Experimental results

Experiment gives W (film, polycrystalline film, for O2) a heat of adsorption of 811 kJ/mol. Experiments find that Pt ((110) face, fcc, approximate average of reported low-coverage values, for H2) has a heat of adsorption of 75 kJ/mol. Experiments find that Fe ((100) face, initial heat, low coverage, for H2) has a heat of adsorption of 100 kJ/mol. Experiment gives Pd ((100) face, desorption energy, zero-coverage end, for Xe, 77 K) a heat of adsorption of 31.8 kJ/mol. Experiments find that Pd ((111) face, approximate value, for H2) has a heat of adsorption of 87 kJ/mol. Experiments find that Ru ((001) face, desorption energy, low coverage, approximate, for H2) has a heat of adsorption of 110 kJ/mol. Experiments find that W (physisorption, for Kr) has a heat of adsorption of 18.8 kJ/mol. Experiments find that Pt (for O2) has a heat of adsorption of 281 kJ/mol. Experiment gives Pt ((111) face, molecular adsorption, for N2) a heat of adsorption of 15.2 kJ/mol. Experiment gives W ((211) face, single W adatom binding energy, derived from desorption field, for W) a heat of adsorption of 680 kJ/mol. Experiments find that Fe (initial heat of chemisorption, for O2) has a heat of adsorption of 501.7 kJ/mol. Experiment gives Fe (film, initial heat, dissociative chemisorption, for N2, 298 K) a heat of adsorption of 167 kJ/mol. Experiment gives Ni ((111) face, weakly bound molecular precursor state, not dissociative chemisorption; desorption energy, approximate, for D2) a heat of adsorption of 11 kJ/mol. Experiment gives W (dissociative chemisorption, approximate, for N2) a heat of adsorption of 397 kJ/mol. Experiments find that Pd (step sites, (100) vicinal 7 deg, <100> steps, zero coverage limit, for Xe) has a heat of adsorption of 41 kJ/mol. Experiment gives Pd (step sites, (100) vicinal 3.7 deg, <430> steps, zero coverage limit, for Xe) a heat of adsorption of 40.6 kJ/mol.